Laboratory data

compound, source, Vickers hardness [GPa]
"Ga2S3 (β, 50 g load)", lab-measured, 5
"Cr2AlC (polycrystal, 211 MAX phase, 10 N load, 5 um grains)", lab-measured, 5.2
"Si5.8Al0.2O0.2N7.8 (ceramic, β-sialon, sintered with Y2O3 additive, about 98% dense, 298 K)", lab-measured, 17.6
"B4C (ceramic, test force 0.49 N)", lab-measured, 39.5
"B4C (ceramic, 293 K)", lab-measured, 45
"Al (Fm-3m, fcc, Meyer hardness, 1.08 HV)", lab-measured, 0.173
AlN, lab-measured, 12.05
Al2O3 (sapphire), lab-measured, 19.3
ZrN (film), lab-measured, 22
"ZnSe (F-43m, sphalerite, approximate value, 600 K)", lab-measured, 0.5
"TiN (ceramic, nanocrystalline, grain size 50 nm, ~100% dense)", lab-measured, 25
"Si3N4 (ceramic, hot-pressed, density 3.12 g/cm3, 298 K)", lab-measured, 18
"Dy (α, hexagonal)", lab-measured, 0.54
CrN (film), lab-measured, 18
"Au (fcc, Meyer hardness, 1.08 HV, load about 2 N)", lab-measured, 0.27
Al (annealed), lab-measured, 0.12
Ag, lab-measured, 0.24
"CaCO3 (R-3c, calcite)", lab-measured, 1.079
"Si3N4 (ceramic, ceramic grade optimized for strength)", lab-measured, 15.6
"B4C (ceramic, hot pressed, 98% dense)", lab-measured, 32
HfC (ceramic), lab-measured, 26
"Ta (arc-melted ingot, as cast, 673 K)", lab-measured, 0.8
"ZrSiO4 (zircon, approximate, 298 K)", lab-measured, 15
"CaF2 (Fm-3m, fluorite)", lab-measured, 1.863